Measured properties

formula, source, unit cell
"MnO2 (ramsdellite, Pbnm setting)", measured, "a = 4.533 Å, b = 9.27 Å, c = 2.866 Å"
"Pu2C3 (I-43d, Pu2C3 type)", measured, a = 8.121 Å
PtSnS (orthorhombic), measured, b = 6.118 Å
"AmOI (P4/nmm, PbFCl type)", measured, "a = 4.011 Å, c = 9.204 Å"